Reported measurements

compound	ionisation energy (experimental) [eV]
Ge ((111) face, c(2x8) reconstruction)	4.7
GaSb (photothreshold)	4.71
SnO2 (film, 10% Mg-doped, spin-coated)	8.78
Xe (solid)	9.8
ZnO (n-type)	7.3
TiO2 (film, sol-gel, annealed below 150 C, not fully crystalline)	7.8
Si ((111) face)	5.1
GaAs (film, (001) face, 4x6 reconstruction)	5.68
Mn2V2O7 (film)	5.5
PbTe (sum of gap and electron affinity)	5
SiC (cubic)	7
GaAs ((111) face, 300 K)	5.13
Ge ((111) face, 2x1 reconstruction)	4.77
Cu2O (photoemission threshold)	5.15
Cs3Sb (film, photoemission threshold of photocathode)	2.05
C60 (film, fullerite, from HOMO edge)	6.2
Xe (solid)	9.7
LiF (photoemission threshold)	13
ZnTe (cubic, photoelectric threshold, 298 K)	5.76
Rb2Te	3.7
GaAs ((001) face, c(2x8) reconstruction, corrected value)	5.4
Se (amorphous, photoemission threshold)	5.7
BiSeI (approximate, BiOI contamination on sample surface)	6.3
K3Sb (film, effective photoemission threshold of photocathode)	2.6
GaAs ((100) face, c(4x4) reconstructed surface)	5.29
Kr (solid)	11.9
InAs ((100) face, MBE-grown surface)	5.4
Cs3Cu2I5 (Pnma)	6.46
RbI	7.3
Zn2Mo3O8 (film, polycrystalline, n-type, as-deposited)	6.3
Si (photoemission threshold)	5.1
KBr	8.37